Laboratory data

formula & method & linear thermal expansion coefficient [10⁻⁶/K] \\
\hline
Al2O3 (ceramic, 99.5% alumina, specific gravity 3.89, 298 to 473 K) & experiment & 7.1 \\
Cr (averaged over directions, 300 K) & experiment & 5 \\
Pu (γ, face-centered orthorhombic, 478 to 591 K) & experiment & 33.3 \\
Cu (800 K) & experiment & 20.2 \\
Sm (polycrystal, α, 298 K) & experiment & 12.7 \\
Al (mean linear, 273 to 373 K) & experiment & 23.8 \\
Pu (α, mean value) & experiment & 42.4 \\
Nb2SnC (211 MAX phase, along a) & experiment & 6.6 \\